PbTe (band edge, L valley, T <= 8 K, transverse) | measured | electron mass 0.024 m_e
In2O3 (crystalline) | measured | electron mass 0.3 m_e
Si (mean value) | measured | electron mass 1.1 m_e
InSb (band edge, 4 K) | measured | electron mass 0.0145 m_e
SiC (P63mc, 6H, along c, 298 K) | measured | electron mass 2 m_e
InAs0.1Sb0.9 (film, 1e+19 carriers per cm³, heavily doped, vapor deposited, 300 K) | measured | electron mass 0.051 m_e
SiC (3C, n-type, transverse) | measured | electron mass 0.24 m_e
ZnO (4 K) | measured | electron mass 0.27 m_e
Hg0.9Cd0.1Te (2.7e+17 carriers per cm³, at Fermi level, degenerate n-type, 300 K) | measured | electron mass 0.022 m_e
InSb (band edge) | measured | electron mass 0.01359 m_e
Ge (light electrons (smaller of two masses)) | measured | electron mass 0.082 m_e
ZnO (P63mc, wurtzite, density-of-states, 300 K) | measured | electron mass 0.27 m_e
AlAs (F-43m, zincblende, X valley, transverse, 300 K) | measured | electron mass 0.19 m_e
InAs | measured | electron mass 0.028 m_e
Hg0.828Cd0.172Te (6e+15 carriers per cm³, at the Fermi level, not band edge; degenerate n-type, liquid-helium temperatures) | measured | electron mass 0.00705 m_e
Ge (conductivity (optical) mass) | measured | electron mass 0.12 m_e
Ag2O (cubic) | measured | electron mass 0.7 m_e
ZnO (P63mc, wurtzite, isotropic) | measured | electron mass 0.28 m_e
CdGeAs2 (crystalline) | measured | electron mass 0.027 m_e
InSb (mean value) | measured | electron mass 0.013 m_e
PbSe (Fm-3m, NaCl type, transverse, 4.2 K) | measured | electron mass 0.04 m_e
GaAs (density-of-states (averaged over bands)) | measured | electron mass 0.067 m_e
GaN (P63mc, wurtzite, average mass) | measured | electron mass 0.2 m_e
GaP (camel's back minimum along Δ, transverse) | measured | electron mass 0.25 m_e